Researchers measured Mn7(AsO4)2(OH)8 (at 589 nm, allactite, middle principal value) and found that its refractive index is 1.8. When NaCa2Mg5Si7AlO22F2 (at 589 nm, fluor-edenite, monoclinic amphibole, least principal value) is measured, the refractive index is 1.6. When LaF3 (P-3c1, approximate, 1-2% Nd-doped) is measured, the refractive index is 1.6. Researchers measured H2O (at 199600 nm, ice, 272 K) and found that its refractive index is 1.8. When CaMnSiO4 (Pnma, at 589 nm, glaucochroite, middle principal value) is measured, the refractive index is 1.7. Researchers measured Fe2O3 (R-3c, at 671 nm, hematite, greatest principal value) and found that its refractive index is 3. Researchers measured Mg1.8Fe0.2SiO4 (at 589 nm, olivine, gem peridot, about 10% Fe, typical value, least principal value) and found that its refractive index is 1.7. When Al (at 950 nm) is measured, the refractive index is 1.8. When LiTbF4 (at 442 nm, 300 K) is measured, the refractive index is 1.5. When GaAs (F-43m, at 2870 nm, zincblende) is measured, the refractive index is 3.3. When SiO2 (amorphous, Er- or Yb-doped silica fiber, typical value) is measured, the refractive index is 1.5. When Cu2(OH)(AsO4) (at 589 nm, olivenite, middle principal value) is measured, the refractive index is 1.8. When K2SO4 (at 589 nm, arcanite, orthorhombic) is measured, the refractive index is 1.5. When AlSb (at the band-gap photon energy) is measured, the refractive index is 3.5. Researchers measured Al2SiO5 (Pnma, at 589 nm, sillimanite, least principal value) and found that its refractive index is 1.7. When K6Nd4(SO4)9(H2O)8 (C2/c, at 488 nm, monoclinic, middle principal value, 298 K) is measured, the refractive index is 1.6. Researchers measured CaNb2O6 (at 589 nm, fersmite, natural mineral, about 6 wt% rare-earth oxides and 2 wt% TiO2, greatest principal value) and found that its refractive index is 2.2. When Na2K4(SO4)3 (at 589 nm, aphthitalite, in the basal plane) is measured, the refractive index is 1.5. Researchers measured P (at 589 nm, hexagonal, along c) and found that its refractive index is 3.2. When Au (at 800 nm) is measured, the refractive index is 0.15. Researchers measured NaOH (at 589 nm, greatest principal value) and found that its refractive index is 1.5. When Na2SO4 (at 589 nm, least principal value) is measured, the refractive index is 1.5. When Ta2O5 (amorphous, film, at 500 nm, ion-beam sputtered, annealed at 500 C) is measured, the refractive index is 2.1. Researchers measured SiO2 (amorphous, at 633 nm, silica) and found that its refractive index is 1.5.